## SiC (F-43m, polycrystal, β (cubic), made by pyrolysis of chlorosilanes, 21.2 K)
Measured results
thermal conductivity: 0.617 W/(cm K)